Researchers measured CsI (Tl- or Na-doped scintillator) and found that its refractive index is 1.8. Researchers measured TlGaSe2 (at 633 nm, light polarisation listed as parallel, [001] acoustic wave) and found that its refractive index is 2.9. Researchers measured SbSI (at 633 nm, least principal value) and found that its refractive index is 2.9. Researchers measured MnAl6Si4O17(OH)2 (P21/m, at 589 nm, davreuxite, middle principal value) and found that its refractive index is 1.7. When LiTaO3 (at 633 nm, trigonal (3m), in the basal plane) is measured, the refractive index is 2.2. When LiAlSi2O6 (spodumene, single value for birefringent gem) is measured, the refractive index is 1.7. Researchers measured LiFe0.7Mn0.3PO4 (at 589 nm, triphylite, greatest principal value) and found that its refractive index is 1.7. When Si3N4 (amorphous, film, reactively sputtered at 0.55 Pa, N/Si 1.42) is measured, the refractive index is 2. Researchers measured KBr (at 5000 nm) and found that its refractive index is 1.5. Researchers measured (UO2)3(AsO4)2(H2O)12 (at 589 nm, trögerite, biaxial sample, greatest principal value) and found that its refractive index is 1.6. When Y2O3 (at 589 nm, B-type) is measured, the refractive index is 2. Researchers measured Li2B4O7 (at 632.82 nm, along c, 298 K) and found that its refractive index is 1.6. Researchers measured ZrO2 (at 589 nm, baddeleyite, monoclinic, greatest principal value) and found that its refractive index is 2.2. Researchers measured Ti (film, about 630 nm implied by the tabulated k and absorptivity) and found that its refractive index is 2.3. When SiO2 (amorphous, film, undoped CVD film, slightly oxygen deficient) is measured, the refractive index is 1.4. When Mg2Al14O23 (at 589 nm, spinel, synthetic, MgO.3.5Al2O3) is measured, the refractive index is 1.7. When Si (Fd-3m, diamond, approximate, infrared transmission range) is measured, the refractive index is 3.4. When (NH4)2SO4 (at 589 nm, orthorhombic, greatest principal value, 298 K) is measured, the refractive index is 1.5. Researchers measured LiNbO3 (at 632.8 nm, congruent Li/Nb=0.972, along c) and found that its refractive index is 2.2. When CaCl2 (at 589 nm, hydrophilite, middle principal value) is measured, the refractive index is 1.6. Researchers measured Sc2O3 (at 589 nm, cubic) and found that its refractive index is 2. Researchers measured CaSnB2O6 (at 589 nm, nordenskiöldine, in the basal plane) and found that its refractive index is 1.8. When Nd2O3 (film, at 550 nm, deposited at 30 C) is measured, the refractive index is 1.8. Researchers measured CaMgSi2O6 (at 589 nm, diopside, natural crystal, about 6% Fe, least principal value) and found that its refractive index is 1.7.